Pd (293 K) | measured | thermal conductivity 70.02 W/(m K)
Be (I-70A commercial grade) | measured | thermal conductivity 194 W/(m K)
Mg (P63/mmc, hcp, 873 K) | measured | thermal conductivity 131.25 W/(m K)
Pd (173 K) | measured | thermal conductivity 72 W/(m K)
BeO (1200 K) | measured | thermal conductivity 33 W/(m K)
Cu2SiS3 (high-temperature phase, 300 K) | measured | thermal conductivity 2.3 W/(m K)
Al6Si2O13 (mullite, 273 K) | measured | thermal conductivity 5.88 W/(m K)
TiN (ceramic, 293 K) | measured | thermal conductivity 40 W/(m K)
Fe (150 K) | measured | thermal conductivity 104 W/(m K)
Li (solid at the melting point, 454 K) | measured | thermal conductivity 71 W/(m K)
Mo (673 K) | measured | thermal conductivity 123 W/(m K)
Hg (solid, 173 K) | measured | thermal conductivity 29.5 W/(m K)
MgO (ceramic, sintered, 0% porosity, 2000 K) | measured | thermal conductivity 9 W/(m K)
BN (ceramic, hexagonal, hot-pressed, perpendicular to pressing direction, 573 K) | measured | thermal conductivity 28.9 W/(m K)
B (200 K) | measured | thermal conductivity 45 W/(m K)
ZrO2 | measured | thermal conductivity 1.97 W/(m K)